Reported measurements

In the laboratory, Na0.6CoO2 (Curie-Weiss fit with constant term) shows a Curie-Weiss temperature of -142 K. In the laboratory, GdBa2Cu3O7 (Gd moments, oxygen content printed as 6+delta) shows a Curie-Weiss temperature of -5 K. According to lab measurements, TbBe13 has a Curie-Weiss temperature of 14 K. In the laboratory, TmNi2B2C (along c, 200 to 300 K) shows a Curie-Weiss temperature of 21 K. According to lab measurements, UGeSe (I4/mmm, powder, UGeTe type, susceptibility deviates from Curie-Weiss law) has a Curie-Weiss temperature of -20 K. According to lab measurements, DyCrO3 (Pnma, Dy sublattice) has a Curie-Weiss temperature of -1 K. In the laboratory, CrBr3 shows a Curie-Weiss temperature of 41 K. In the laboratory, Co0.03Cu0.97 shows a Curie-Weiss temperature of -32 K. According to lab measurements, FeF2 (body-centred tetragonal Fe lattice) has a Curie-Weiss temperature of -117 K. In the laboratory, EuRh3B2 shows a Curie-Weiss temperature of -40 K. According to lab measurements, Fe0.02TaSe2 (powder, 3R) has a Curie-Weiss temperature of -9 K. In the laboratory, Tb0.6Y0.4Ni2B2C (in the basal plane) shows a Curie-Weiss temperature of 8.8 K.